Sm2O3 (ceramic, extrapolated to zero porosity, 298 K) was studied experimentally, and its Young's modulus equals 163 GPa.
Ag (Fm-3m, fcc, hard-drawn metal) was studied experimentally, and its Young's modulus equals 78 GPa.
Pb (Fm-3m, fcc) was studied experimentally, and its Young's modulus equals 16 GPa.
As measured, Al2O3 (sapphire) is found to have a Young's modulus of 471 GPa.
Al2O3 (ceramic) was studied experimentally, and its Young's modulus equals 370 GPa.
Sn (I41/amd, β-Sn, body-centred tetragonal, along [001]) was studied experimentally, and its Young's modulus equals 68 GPa.
As measured, SiO2 (amorphous) is found to have a Young's modulus of 75 GPa.
As measured, Be (polycrystal, grades I-70-H and I-220-H, 298 K) is found to have a Young's modulus of 287 GPa.
Pb0.05Sn0.95Te (Fm-3m, NaCl type, along [111], 298 K) was studied experimentally, and its Young's modulus equals 38 GPa.
As measured, Mg (approximate value) is found to have a Young's modulus of 45 GPa.
Al2O3 (ceramic, dense sintered, density 3737 kg/m3, 298 K) was studied experimentally, and its Young's modulus equals 379 GPa.
As measured, Ca3Co4O9 (polycrystal, spark plasma sintered) is found to have a Young's modulus of 84 GPa.